Measured properties

[lab-measured] CeO2 (Fm-3m, fluorite, 298 K): elastic constant C12 = 105 GPa
[lab-measured] GaP: elastic constant C12 = 62 GPa
[lab-measured] Ir (Fm-3m, fcc, 298 K): elastic constant C12 = 260 GPa
[lab-measured] CsCl (cubic, 298 K): elastic constant C12 = 8.8 GPa